Values from experiment

Task: give the experimental result for Rb2Pt3S4 (orthorhombic Cs2Pt3S4 type).
Answer: unit cell a = 10.84 Å, b = 13.3 Å, c = 6.39 Å

Task: give the experimental result for Au0.80In0.20 (P63/mmc, powder, hcp ζ, quenched from 475 °C, 303 K).
Answer: unit cell a = 2.916 Å, c = 4.792 Å

Task: give the experimental result for SiC (P63mc, α, 6H).
Answer: unit cell a = 3.073 Å, c = 15.07 Å

Q: What unit cell has been measured for MnB (orthorhombic)?
A: a = 2.956 Å.

Q: What unit cell has been measured for Zn(OH)2 (γ)?
A: a = 23.07 Å, b = 8.08 Å, c = 3.3 Å.

Q: What unit cell has been measured for Nd3B2N4 (orthorhombic)?
A: a = 3.52 Å.

Q: What unit cell has been measured for CaO (cF8)?
A: a = 4.8 Å.

Q: What unit cell has been measured for La3Ni2Ga2 (La3Ni2Ga2 type)?
A: a = 5.746 Å, b = 8.21 Å, c = 13.478 Å.

Q: What unit cell has been measured for PbFe3(PO4)(SO4)(OH)6 (corkite)?
A: c = 16.897 Å.

Q: What unit cell has been measured for BeF2 (tetragonal, C9 type)?
A: a = 6.6 Å, c = 6.74 Å.

Task: give the experimental result for LaKMn0.9Fe0.1MoO6 (polycrystal, orthorhombic double perovskite, 298 K).
Answer: unit cell a = 10.438 Å, b = 9.965 Å, c = 13.062 Å

Q: What unit cell has been measured for Fe2O3(H2O)1.2 (hydrated ferric oxyhydroxide polymer, cubic)?
A: a = 8.37 Å.

Task: give the experimental result for LiP (monoclinic).
Answer: unit cell a = 5.55 Å, b = 4.98 Å, c = 10.19 Å

Q: What unit cell has been measured for PdSn4 (D1_c)?
A: a = 6.389 Å, b = 6.441 Å, c = 11.446 Å.

Task: give the experimental result for Ti3Ir (Pm-3n, A15).
Answer: unit cell a = 5.012 Å

Q: What unit cell has been measured for GdNi4B (P6/mmm, 298 K)?
A: c = 6.933 Å.

Q: What unit cell has been measured for Al0.3CoCrFeNiMn0.3 (polycrystal, induction-melted)?
A: a = 3.611 Å.

Task: give the experimental result for ZrB2 (P6/mmm, C32, 65.3 at% B).
Answer: unit cell a = 3.171 Å, c = 3.527 Å

Q: What unit cell has been measured for LiMnPO4 (lithiophyllite)?
A: a = 6.05 Å, c = 4.71 Å.

Task: give the experimental result for Cu3SbSe3.
Answer: unit cell a = 7.99 Å, b = 10.6 Å, c = 6.84 Å

Task: give the experimental result for H2O (Fd-3m, ice Ic, 98 K).
Answer: unit cell a = 6.35 Å

Q: What unit cell has been measured for Co2C (Co2N type, orthorhombic)?
A: a = 2.896 Å.

Q: What unit cell has been measured for NbN (Fm-3m, NaCl type)?
A: a = 4.4 Å.

Q: What unit cell has been measured for CaTiO3 (perovskite)?
A: a = 5.404 Å, b = 5.422 Å, c = 7.651 Å.

Q: What unit cell has been measured for Ca2(CO3)F2 (brenkite)?
A: a = 7.65 Å, b = 7.55 Å, c = 6.548 Å.

Q: What unit cell has been measured for KMnF3?
A: a = 4.19 Å.

Q: What unit cell has been measured for Ba0.69Pb0.31(UO2)2V2O8(H2O)5 (francevillite, Pcan setting)?
A: a = 10.479 Å, b = 8.45 Å, c = 16.645 Å.

Task: give the experimental result for KCrF4 (powder, α, 298 K).
Answer: unit cell a = 15.759 Å, b = 7.447 Å, c = 18.359 Å

Task: give the experimental result for Hf(OH)2Mo2O7(H2O)2 (powder, tetragonal).
Answer: unit cell a = 11.45 Å, c = 12.42 Å

Task: give the experimental result for VC (Fm-3m, B1 (NaCl), MC_x).
Answer: unit cell a = 4.159 Å

Task: give the experimental result for Ag7BF4O8 (cubic).
Answer: unit cell a = 9.942 Å

Task: give the experimental result for Cs4PdAu2Cl12 (cubic).
Answer: unit cell a = 20.91 Å